Reported measurements

Q: What bulk modulus has been measured for Mg (P63/mmc, hcp)?
A: 34.1 GPa.